{"formula": "MgZn2 (polycrystal, electrical conductivity, deformed sample, 103 K)", "source": "measured", "resistivity [μΩ cm]": 8.4746}
{"formula": "YB4 (298 K)", "source": "measured", "resistivity [μΩ cm]": 29}
{"formula": "NpN (approximate, at Curie point, 82 K)", "source": "measured", "resistivity [μΩ cm]": 430}
{"formula": "Pd0.953Ru0.047 (formula converted from nominal weight percent)", "source": "measured", "resistivity [μΩ cm]": 24.2}
{"formula": "Fe (ideal, residual resistivity subtracted, 273 K)", "source": "measured", "resistivity [μΩ cm]": 8.7}
{"formula": "Al (commercial-purity aluminium, 99.95% Al per table title, 293 K)", "source": "measured", "resistivity [μΩ cm]": 2.75}
{"formula": "Ni (99% pure)", "source": "measured", "resistivity [μΩ cm]": 7}
{"formula": "Fe0.75Al0.25 (film, approximate, 500 Å epitaxial layer on AlAs/InAlAs/InP)", "source": "measured", "resistivity [μΩ cm]": 100}
{"formula": "Au (printed as conductivity)", "source": "measured", "resistivity [μΩ cm]": 2.4}
{"formula": "Rb (273 K)", "source": "measured", "resistivity [μΩ cm]": 11.5}
{"formula": "Ag (DC)", "source": "measured", "resistivity [μΩ cm]": 1.59}
{"formula": "Cu0.9047Pd0.0953 (350 K)", "source": "measured", "resistivity [μΩ cm]": 10.01}